Experimental results

| formula | Curie temperature [K], measured |
|---|---|
| Fe7Se8 | 483 |
| SmFe10Mo2 (I4/mmm, ThMn12 type) | 483 |
| La0.5Eu0.2Ba0.3MnO3 (polycrystal) | 198 |
| DyNiAl (approximate; further antiferromagnetic ordering at lower temperature) | 28 |
| CrBr3 (monolayer) | 27 |
| VCr2S4 (C2/m, monoclinic) | 5.5 |
| Gd0.7Y0.3 | 220 |
| Ni2MnGa0.68Al0.32 (Fm-3m, L2_1, annealed at 673 K, approximate value) | 380 |
| HoRh1.2Sn3.9 | 1.7 |
| Eu2SiO4 | 7 |
| GdCo9Fe3B6 (R-3m) | 95 |
| Fe2RhS4 (Fd-3m, spinel) | 480 |
| ErRh4B4 (approximate, at re-entrant transition to normal state) | 0.9 |
| VPt3 (I4/mmm, TiAl3 type, atomically ordered) | 210 |
| MnSi (P213, film, B20, strained polycrystalline film on Si(100), helimagnetic ground state, MnSi1.7 also present) | 43 |
| Er (transition from cycloidal antiferromagnet to ferromagnetic helicoid) | 19 |